Q: What density has been measured for AgInSnS4 (cubic)?
A: 4.923 g/cm³.

Task: give the experimental result for Pb (chemical lead, commercial purity, 298 K).
Answer: density 11.34 g/cm³

Task: give the experimental result for RbH.
Answer: density 2.595 g/cm³

Task: give the experimental result for AgMnO4 (298 K).
Answer: density 4.49 g/cm³

Q: What density has been measured for CdAl2Se4 (I-4, defect chalcopyrite, 298 K)?
A: 4.5 g/cm³.

Q: What density has been measured for HgBr2?
A: 6.1 g/cm³.

Task: give the experimental result for Li (Im-3m, bcc).
Answer: density 0.532 g/cm³

Q: What density has been measured for Si3N4 (P31c, α, from crystallographic data)?
A: 3.176 g/cm³.

Q: What density has been measured for KNaZrSi3O9(H2O)2 (Pna21, georgechaoite, calculated from X-ray cell)?
A: 2.69 g/cm³.

Q: What density has been measured for Tc (hexagonal, 293.15 K)?
A: 11.5 g/cm³.

Task: give the experimental result for Ag0.84Nd3GeS7 (hexagonal, calculated from X-ray cell).
Answer: density 5.245 g/cm³

Q: What density has been measured for Ho2S(SiO4) (orthorhombic, from X-ray lattice parameters)?
A: 6.77 g/cm³.

Q: What density has been measured for Rb4CdAs2S9 (triclinic, calculated from X-ray cell, 173 K)?
A: 3.239 g/cm³.

Q: What density has been measured for AgI (P63mc, B4)?
A: 5.709 g/cm³.

Q: What density has been measured for Al6Si2O13 (ceramic, mullite, true density, sintered at 1700-1750 C, 72 wt% Al2O3)?
A: 3.15 g/cm³.

Q: What density has been measured for LiBH4 (orthorhombic)?
A: 0.66 g/cm³.

Task: give the experimental result for CaAl2Si2O8 (P6/mmm, dmisteinbergite).
Answer: density 2.73 g/cm³

Q: What density has been measured for Al2O3 (polycrystal)?
A: 3.9 g/cm³.

Task: give the experimental result for KF(H2O)4 (291 K).
Answer: density 1.455 g/cm³

Task: give the experimental result for Cr3C2 (orthorhombic).
Answer: density 6.6 g/cm³

Q: What density has been measured for Na2CaMg(PO4)2 (P21/c, brianite, measured specific gravity)?
A: 3.1 g/cm³.

Q: What density has been measured for CeNi5 (P6/mmm, CaCu5 type, X-ray density from lattice constants)?
A: 8.75 g/cm³.

Q: What density has been measured for WP2?
A: 9.17 g/cm³.

Q: What density has been measured for ZnCa(OH)2SiO3 (clinohedrite)?
A: 3.33 g/cm³.

Q: What density has been measured for CsCuZnS2 (tetragonal, X-ray density)?
A: 4.78 g/cm³.

Q: What density has been measured for Mg1.8Fe0.2SiO4 (Pnma, olivine, 1000 K)?
A: 3.275 g/cm³.

Q: What density has been measured for W (body-centered cubic)?
A: 19.3 g/cm³.

Task: give the experimental result for TaN0.43 (P-31m, powder, β-Ta2N, calculated from lattice constants).
Answer: density 15.65 g/cm³

Q: What density has been measured for Pb0.8513Tl0.1487 (77 K)?
A: 11.595 g/cm³.

Q: What density has been measured for CuCl2(H2O)2 (Pmna, eriochalcite, calculated from X-ray cell)?
A: 2.55 g/cm³.

Task: give the experimental result for Zn4(Si2O7)(OH)2(H2O) (Imm2, hemimorphite).
Answer: density 3.5 g/cm³

Q: What density has been measured for Mg2CO3(OH)2(H2O)3 (monoclinic)?
A: 2.04 g/cm³.